Values from experiment

As measured, GaP (F-43m, zincblende, to site-disordered Cmcm, on pressure increase, 298 K) is found to have a transition pressure of 23 GPa.
As measured, ZnTe (high-pressure phase I, to second high-pressure phase, not rock salt) is found to have a transition pressure of 13 GPa.
TlNO3 (between phases II and III, 367.7 K) was studied experimentally, and its transition pressure equals 0.2942 GPa.
Hf (Hf-III, AlB2 type hP3, to Hf-IV, bcc, 298 K) was studied experimentally, and its transition pressure equals 71 GPa.
V (bcc, to rhombohedral, no pressure medium (non-hydrostatic)) was studied experimentally, and its transition pressure equals 30 GPa.
SmS (Fm-3m, NaCl structure, black phase, to isostructural metallic intermediate-valence gold phase, 298 K) was studied experimentally, and its transition pressure equals 0.65 GPa.
GaAs (F-43m, zincblende, to orthorhombic GaAs(II); thermodynamic transition, 300 K) was studied experimentally, and its transition pressure equals 12 GPa.
ScF3 (Pm-3m, cubic, A-site-vacant perovskite, to rhombohedral structure) was studied experimentally, and its transition pressure equals 0.6 GPa.
InAs (F-43m, zincblende, to rock-salt, on loading) was studied experimentally, and its transition pressure equals 6.9 GPa.
As measured, FeO (to metallic state) is found to have a transition pressure of 70 GPa.
As measured, Fe2O3 (P-1, ζ (distorted perovskite), to θ-Fe2O3 (Aba2), on cold compression, 298 K) is found to have a transition pressure of 67 GPa.
ZrW2O8 (P213, α, cubic, to orthorhombic γ) was studied experimentally, and its transition pressure equals 0.21 GPa.
Gd (R-3m, α-Sm type, to double hcp) was studied experimentally, and its transition pressure equals 6.5 GPa.
As measured, Zr (P63/mmc, α (hcp, Mg type), to ω, hP3 ω-Ti type) is found to have a transition pressure of 2 GPa.
ZnSe (Cmcm, to distorted Cmcm (tentative), on pressure increase, approximate, 298 K) was studied experimentally, and its transition pressure equals 50 GPa.
As measured, BaFe1.6Cr0.4As2 (I4/mmm, powder, ThCr2Si2 type, tetragonal, to collapsed tetragonal, approximate, 298 K) is found to have a transition pressure of 14.8 GPa.
As measured, PbZrO3 (powder, orthorhombic perovskite (I), to monoclinic phase III, approximate, 298 K) is found to have a transition pressure of 35 GPa.
As measured, Cr2Ge2Te6 (R-3, to isostructural non-layered metallic phase, 298 K) is found to have a transition pressure of 13.8 GPa.
NH4HSO4 (III, to IV, 450.2 K) was studied experimentally, and its transition pressure equals 0.55 GPa.
ZnS (F-43m, zincblende, to NaCl-type, approximate) was studied experimentally, and its transition pressure equals 15 GPa.
As measured, K (K-IIIb (A-centred guest), to K-IIIa, C-centred guest structure, reentrant) is found to have a transition pressure of 39.7 GPa.
GeSe (crystalline phase) was studied experimentally, and its transition pressure equals 25 GPa.
GaP (298 K) was studied experimentally, and its transition pressure equals 22 GPa.
Bi (R-3m, hR2 (As type), to mC4, 298 K) was studied experimentally, and its transition pressure equals 2.55 GPa.
C (film, hexalayer graphene, to h-diamane (sp3), exfoliated six-layer film, onset on compression, 298 K) was studied experimentally, and its transition pressure equals 21.3 GPa.
As measured, InSb (F-43m, zincblende, direct transition to orthorhombic P4 (InSb IV), approximate) is found to have a transition pressure of 3 GPa.
As measured, Lu (to hR9) is found to have a transition pressure of 25 GPa.
As measured, CsMnO4 (I, to II, 273 K) is found to have a transition pressure of 1.5887 GPa.
As measured, CaGeO3 (wollastonite, to garnet, 975 K) is found to have a transition pressure of 0.8 GPa.
As measured, ErH3 (hcp, to fcc) is found to have a transition pressure of 8 GPa.
As measured, SiO2 (coesite, to stishovite, 1803 K) is found to have a transition pressure of 10.1 GPa.
As measured, CuGaO2 (R-3m, delafossite, onset, to unresolved structure) is found to have a transition pressure of 26 GPa.